Researchers measured Al2O3 (R-3c, ceramic, α, 99.9% pure, grain size 15-45 um) and found that its density is 4 g/cm³.
Researchers measured Al2O3 (α, theoretical density) and found that its density is 4 g/cm³.
Researchers measured Sn0.854Mo6S8 (calculated from X-ray cell) and found that its density is 5.6 g/cm³.
Researchers measured KSnPS4 (calculated from X-ray cell, 100 K) and found that its density is 3 g/cm³.
When BaN2O2(H2O)4 (298 K) is measured, the density is 2.7 g/cm³.
When Sr3B2N4 (α, cubic, calculated from X-ray cell) is measured, the density is 3.8 g/cm³.
When Ga (C2/c, beta, metastable form, at its melting point) is measured, the density is 6.2 g/cm³.
When FePO4 is measured, the density is 3 g/cm³.
When LaCl3(H2O)7 is measured, the density is 2.2 g/cm³.
Researchers measured Cs2O2 and found that its density is 4.7 g/cm³.
When CrCl3 is measured, the density is 3 g/cm³.
Researchers measured SrI2 and found that its density is 4.4 g/cm³.
Researchers measured MgSb2O6 (P42/mnm, bystromite, natural mineral) and found that its density is 5.7 g/cm³.
Researchers measured MgO (Fm-3m, powder, NaCl type, heavy magnesia grade) and found that its density is 3.6 g/cm³.
Researchers measured CuInSe2 (I-42d, chalcopyrite) and found that its density is 5.8 g/cm³.
Researchers measured NbC (X-ray (theoretical) density) and found that its density is 7.8 g/cm³.
Researchers measured K2Mn2(SO4)3 (P213, manganolangbeinite, specific gravity) and found that its density is 3 g/cm³.
Researchers measured Nd (α, 293 K) and found that its density is 7 g/cm³.
When Cu (electrolytic tough pitch, C11000, 298 K) is measured, the density is 8.9 g/cm³.
Researchers measured Hg2Cl2 (tetragonal, 293 K) and found that its density is 7.2 g/cm³.
Researchers measured CoFe2O4 and found that its density is 5.3 g/cm³.
Researchers measured NbSi2 and found that its density is 5.7 g/cm³.
Researchers measured ZnSiAs2 (298 K) and found that its density is 4.7 g/cm³.
Researchers measured B (powder, T-78 (tetragonal)) and found that its density is 2.3 g/cm³.
When Sc (given as specific gravity) is measured, the density is 3 g/cm³.
Researchers measured TlBr0.44I0.56 (mixed crystal at melting minimum; percent composition taken as mol%) and found that its density is 7.2 g/cm³.
When K2CaU6O20(H2O)9 (rameauite, measured specific gravity) is measured, the density is 5.6 g/cm³.
Researchers measured BaCO3 (293 K) and found that its density is 4.3 g/cm³.
When UO3 (ζ) is measured, the density is 8.9 g/cm³.
Researchers measured Cr3C2 (from lattice constants) and found that its density is 6.7 g/cm³.
Researchers measured CaHAsO4(H2O)2 (pharmacolite, calculated from X-ray cell) and found that its density is 2.7 g/cm³.
When Zn(IO3)2(H2O)2 is measured, the density is 4.2 g/cm³.